| composition | superconducting temperature [K], lab-measured |
|---|---|
| ErMo6S8 (hR15) | 2.2 |
| Lu(Rh0.85Ru0.15)4B4 (I41/acd, LuRu4B4 type) | 9 |
| TlSr1.65Ce0.35CaCu2O7 (Tl-1212) | 62 |
| Tl1.7Ba2Ca1.06Cu2.32O8 (tetragonal, unspecified oxygen excess) | 108 |
| Ti0.65Nb0.35 (approximate value) | 8.5 |
| PbMo6S8 (R-3, Chevrel phase) | 12.6 |
| YBa2Cu3O7 (melt quenched, annealed at 900 C) | 90 |
| PrOs4Sb12 (filled skutterudite) | 1.85 |
| (TaNb)7(HfZrTi)2 (bcc, arc melted, nominal composition) | 8.03 |
| Si (2.8e+21 carriers per cm³, cubic, heavily boron-doped, p-type; carriers is boron concentration) | 0.4 |
| FeSr2YCu2O6 (orthorhombic, highest Tc, O6+delta) | 60 |
| Mo0.78Ge0.22 (amorphous, film) | 7.5 |
| Zn | 0.88 |
| Pd1.05Te2 (P-3m1, C6, unannealed) | 1.74 |
| Ba0.6K0.4BiO3 (approximate) | 30 |
| TaC (Fm-3m, B1) | 9.7 |